Measured properties

By experiment, one obtains for Ni44.6Mn29.1Ga20.1Co6.2 (tetragonal nonmodulated martensite, above 379 K transition, b = c, a is the unique axis) a unit cell of b = 5.54 Å, c = 5.54 Å. By experiment, one obtains for MgTa2O6 (P42/mnm, trirutile) a unit cell of a = 4.719 Å, c = 9.2 Å. By experiment, one obtains for Mg6Al2(OH)16CO3(H2O)4 (manasseite, hexagonal, cell with a doubled relative to observed cell) a unit cell of a = 6.12 Å, c = 15.34 Å. Measurements on CoI2 (P-3m1, CdI2 type (C6)) yield a unit cell of a = 3.97 Å, c = 6.66 Å. Measurements on WCl6 (hexagonal) yield a unit cell of a = 6.1 Å, c = 16.7 Å. By experiment, one obtains for MnGaGe (P4/nmm, Cu2Sb type) a unit cell of a = 3.963 Å, c = 5.895 Å. Measurements on HfS2 (P-3m1, CdI2 type) yield a unit cell of a = 3.635 Å. Measurements on Mn3Pt (Pm-3m, γ', ordered Cu3Au type) yield a unit cell of a = 3.834 Å.